Values from experiment

| formula | piezoelectric coefficient e31 [C/m²], experimental |
|---|---|
| AlN (film, effective thin-film e31,f, epitaxial on sapphire) | -1.4 |
| Mg0.06Hf0.06Al0.88N (film, magnitude only, thin film on Si cantilever, at 1 kHz, 298 K) | 1.4 |